Reported measurements

Researchers measured GdFe11Ti (I4/mmm, ThMn12 type, theoretical density from lattice constants) and found that its density is 7.7619 g/cm³.
When La3InS6 (La3InS6 type, directly measured density) is measured, the density is 4.97 g/cm³.
Researchers measured HgSe (F-43m, zinc blende) and found that its density is 8.11 g/cm³.
When La1.9Sr0.1CuO4 (I4/mmm) is measured, the density is 7.02 g/cm³.
Researchers measured Br2Sb3F16 (X-ray density) and found that its density is 3.68 g/cm³.
Researchers measured Mg3B2O6 (Pnnm, kotoite, calculated from X-ray cell) and found that its density is 3.099 g/cm³.
Researchers measured Sn (gray tin) and found that its density is 5.765 g/cm³.
Researchers measured Cu(UO2)3(SeO3)3(OH)2(H2O)7 (marthozite, measured specific gravity) and found that its density is 4.4 g/cm³.
When Tl4Fe(CN)6(H2O)2 is measured, the density is 4.64 g/cm³.
Researchers measured K2Ca(SO4)2(H2O) (P21/m, syngenite) and found that its density is 2.579 g/cm³.
When NH4NO3 (P-421m, G0_9 tetragonal, stable 84.2 to 125.2 C) is measured, the density is 1.6 g/cm³.
When Na4Al3Si3O12Cl (P-43n, sodalite) is measured, the density is 2.3 g/cm³.
Researchers measured Sn (298 K) and found that its density is 7.26 g/cm³.
Researchers measured CaSiO3 (P21/c, wollastonite 2M) and found that its density is 2.975 g/cm³.
Researchers measured Ce (293 K) and found that its density is 6.76 g/cm³.
When Ag2S (high-argentite, cubic (I), 873 K) is measured, the density is 6.68 g/cm³.
When ZnF2 (P42/mnm, rutile, from lattice constants, 298 K) is measured, the density is 4.95 g/cm³.
When Cu (polycrystal, hard-drawn, from specific gravity) is measured, the density is 8.94 g/cm³.
Researchers measured SnO2 (tetragonal, 298 K) and found that its density is 6.85 g/cm³.
Researchers measured Na2SeO4(H2O)10 (monoclinic) and found that its density is 1.58 g/cm³.
When K2Ca(SO4)2(H2O) (syngenite) is measured, the density is 2.6 g/cm³.
Researchers measured Mn3Al2(SiO4)3 (Ia-3d, spessartine (garnet), calculated from unit cell, given as specific gravity) and found that its density is 4.197 g/cm³.
Researchers measured S (specific gravity, coarsely rounded) and found that its density is 2 g/cm³.
When Na4P2O7 is measured, the density is 2.5 g/cm³.
When Sm2S3 is measured, the density is 5.729 g/cm³.
Researchers measured AgGaGe5Se12 (orthorhombic γ-phase, calculated from X-ray cell) and found that its density is 4.6946 g/cm³.
Researchers measured K2SiF6 (Fm-3m, I1_1 type) and found that its density is 2.66 g/cm³.
Researchers measured Zr5Si4 and found that its density is 5.682 g/cm³.
When Fe2P (hexagonal) is measured, the density is 6.85 g/cm³.
When ZnO (1273 K) is measured, the density is 5.55 g/cm³.
Researchers measured KAlSi3O8 (K-feldspar) and found that its density is 2.57 g/cm³.
Researchers measured CaSiO3 (wollastonite) and found that its density is 2.84 g/cm³.